Experimental results

Researchers measured CdO (cubic) and found that its smallest direct gap is 2.3 eV.

When Bi2Fe4O9 (film, optical) is measured, the smallest direct gap is 2.8 eV.

Researchers measured FeSi2 (Cmce, film, β, at Y point, epitaxial film, photoreflectance) and found that its smallest direct gap is 1.0 eV.

Researchers measured ZnSiP2 (I-42d, electroreflectance, 300 K) and found that its smallest direct gap is 3.0 eV.

Researchers measured AlAs (at zone centre, estimated for 0 K, 0 K) and found that its smallest direct gap is 3.0 eV.

When CdO (295 K) is measured, the smallest direct gap is 2.4 eV.

Researchers measured SrTiO3 (photoelectrolysis quantum efficiency) and found that its smallest direct gap is 3.7 eV.

When C (Fd-3m, diamond, type IIa, optical, 300 K) is measured, the smallest direct gap is 7.4 eV.

Researchers measured CdO (film, direct, extrapolation of squared absorption coefficient, optical absorption) and found that its smallest direct gap is 2.4 eV.

Researchers measured ZnSiAs2 (reflectance spectra, 300 K) and found that its smallest direct gap is 2.1 eV.

Researchers measured BeTe (298 K) and found that its smallest direct gap is 4.1 eV.

When GaP (at zone centre) is measured, the smallest direct gap is 2.9 eV.

When FeSi2 (β, optical measurements, 298 K) is measured, the smallest direct gap is 0.9 eV.

Researchers measured K0.83Fe1.53Se2 (rough extrapolation, infrared optical conductivity) and found that its smallest direct gap is 0.4 eV.

Researchers measured AlSb (300 K) and found that its smallest direct gap is 2.2 eV.

When CdO (film, direct at zone centre, approximate, X-ray emission and absorption) is measured, the smallest direct gap is 2.4 eV.